Measured properties

[measured] TiOs (Pm-3m, B2): unit cell = a = 3.081 Å
[measured] Eu2SiS4 (monoclinic): unit cell = a = 6.517 Å, b = 6.595 Å, c = 8.219 Å
[measured] Fe0.333Co0.667 (bcc, 298 K): unit cell = a = 2.827 Å
[measured] Ir2Ga9 (Rh2Ga9 type): unit cell = a = 6.418 Å, b = 6.392 Å, c = 8.776 Å
[measured] MgCu2 (Fd-3m, C15): unit cell = a = 7.034 Å
[measured] HoBa2Cu3O7 (orthorhombic): unit cell = a = 3.822 Å, b = 3.888 Å, c = 11.67 Å
[measured] Ca(Nd0.5Nb0.5)O3 (monoclinic): unit cell = a = 4.05 Å, b = 4.05 Å, c = 4.05 Å
[measured] In2Se3 (R-3m, tetradymite type, high-temperature phase): unit cell = a = 4.033 Å
[measured] C (Fd-3m, diamond): unit cell = a = 3.566 Å
[measured] NbSe2 (3R): unit cell = c = 18.88 Å
[measured] MoOCl3 (tetragonal): unit cell = a = 10.76 Å, c = 3.95 Å
[measured] BaMnO4 (Pbnm setting): unit cell = a = 7.336 Å, b = 9.11 Å, c = 5.498 Å
[measured] Fe7S8 (pyrrhotite-4C, monoclinic): unit cell = a = 11.9 Å, b = 6.87 Å, c = 22.88 Å
[measured] SeH2 (cubic): unit cell = a = 6.062 Å
[measured] RhPO4 (α-CrPO4 type): unit cell = a = 10.397 Å, b = 13.112 Å, c = 6.393 Å
[measured] C (graphite, 298 K): unit cell = a = 2.462 Å, c = 6.701 Å
[measured] BaFe2O4 (P63/mmc, hexagonal, 298 K): unit cell = a = 5.51 Å, c = 8.44 Å
[measured] La1.9Sr0.1CuO4 (tetragonal, nominal O4, 298 K): unit cell = a = 3.783 Å, c = 13.209 Å
[measured] Ir3Nb (Pm-3m, L1_2): unit cell = a = 3.89 Å
[measured] Os2Si3 (tetragonal): unit cell = a = 5.57 Å
[measured] CoBr2 (P-3m1, CdI2 type): unit cell = c = 6.169 Å
[measured] Eu4As2Te (I-43d, anti-Th3P4 type): unit cell = a = 9.453 Å
[measured] Bi2MoO6 (γ, koechlinite): unit cell = c = 5.49 Å
[measured] Gd2Co17 (P63/mmc, Th2Ni17 type): unit cell = a = 8.364 Å, c = 8.141 Å
[measured] MnSiO3 (β): unit cell = a = 16.06 Å, b = 7.11 Å, c = 13.68 Å
[measured] Ta3N5 (orthorhombic): unit cell = a = 3.893 Å, b = 10.264 Å, c = 10.264 Å
[measured] Bi3Se2Te (P-3m1, telluronevskite): unit cell = a = 4.264 Å, c = 23.25 Å
[measured] Ca2SiO4 (powder, β): unit cell = a = 5.507 Å, b = 6.754 Å, c = 9.317 Å
[measured] Zn(OH)2 (P-3m1, α, CdI2 type (C6)): unit cell = a = 3.19 Å, c = 4.65 Å
[measured] CoSb2O6 (P42/mnm, trirutile): unit cell = a = 4.649 Å, c = 9.276 Å
[measured] VOSeO3(H2O) (triclinic): unit cell = a = 5.969 Å, b = 6.155 Å, c = 6.349 Å
[measured] Mg(OH)2 (brucite): unit cell = a = 3.15 Å, c = 4.77 Å